Task: give the experimental result for I (printed as specific gravity).
Answer: density 4.95 g/cm³

Q: What density has been measured for B0.29Ga0.71PO4 (tetragonal, calculated from X-ray cell)?
A: 3.084 g/cm³.

Q: What density has been measured for Eu (at STP)?
A: 5.116 g/cm³.

Task: give the experimental result for U0.8Pu0.2O2 (Fm-3m, CaF2 type).
Answer: density 11.04 g/cm³

Q: What density has been measured for K2CO3 (293 to 298 K)?
A: 2.42 g/cm³.

Q: What density has been measured for Cr3C2 (Pnma, tongbaite, calculated from the unit cell)?
A: 6.65 g/cm³.

Q: What density has been measured for CoS2 (Pa-3, cattierite)?
A: 4.8 g/cm³.

Task: give the experimental result for MgTi2O5.
Answer: density 3.58 g/cm³

Q: What density has been measured for BaPtBr6(H2O)10 (monoclinic, 298 K)?
A: 3.71 g/cm³.

Task: give the experimental result for FeSO4(H2O) (szomolnokite).
Answer: density 3.08 g/cm³

Q: What density has been measured for Fe2(SO4)3(H2O)9 (coquimbite, specific gravity)?
A: 2.1 g/cm³.

Q: What density has been measured for HfNbTaTiZr (bcc)?
A: 9.9 g/cm³.

Q: What density has been measured for Ba2NaNb5O15 (orthorhombic)?
A: 5.3 g/cm³.

Q: What density has been measured for InSb (solid at melting point, 809 K)?
A: 5.76 g/cm³.

Q: What density has been measured for Rh7B3?
A: 10.823 g/cm³.

Q: What density has been measured for Pt (initial density of shock-wave samples)?
A: 21.445 g/cm³.

Q: What density has been measured for GaN (P63mc, wurtzite, 300 K)?
A: 6.09 g/cm³.

Q: What density has been measured for Pu (298 K)?
A: 19.6 g/cm³.

Task: give the experimental result for CaF2 (fluorite, specific gravity).
Answer: density 3.18 g/cm³

Task: give the experimental result for Ge (Fd-3m, diamond).
Answer: density 5.3263 g/cm³

Task: give the experimental result for Fe(ReO4)3(H2O)4.
Answer: density 4.13 g/cm³

Q: What density has been measured for Na1.2Eu3.4Ge3S9Cl2 (hexagonal, calculated from X-ray cell)?
A: 4.034 g/cm³.

Task: give the experimental result for Al (mean of various sources).
Answer: density 2.7 g/cm³

Q: What density has been measured for Na2Hg3Ge2Se8 (tetragonal)?
A: 5.865 g/cm³.

Q: What density has been measured for Ca2Si (Pnma, PbCl2 type)?
A: 2.17 g/cm³.

Q: What density has been measured for CaAlSiO4(OH) (P212121, vuagnatite, calculated from X-ray cell)?
A: 3.42 g/cm³.

Q: What density has been measured for Zr0.7721Yb0.2279O1.88605 (Fm-3m, fluorite)?
A: 6.867 g/cm³.

Task: give the experimental result for OsSb2 (Pnnm, loellingite).
Answer: density 11.31 g/cm³

Task: give the experimental result for Ag2S (P21/c, acanthite, III, monoclinic, X-ray density, 298 K).
Answer: density 7.248 g/cm³

Task: give the experimental result for Li0.525Al0.475 (Fd-3m, B32 (NaTl type)).
Answer: density 1.669 g/cm³

Task: give the experimental result for UO3 (α).
Answer: density 7.44 g/cm³

Task: give the experimental result for Ag2SnSe3 (cubic, synthesized at 6.5 GPa and 1000 C).
Answer: density 7.02 g/cm³